[measured] MnS2 (at 910 nm, hauerite): refractive index = 2.58
[measured] Ca4B4(BO4)(SiO4)3(OH)3(H2O) (P21/c, at 589 nm, bakerite, middle principal value): refractive index = 1.635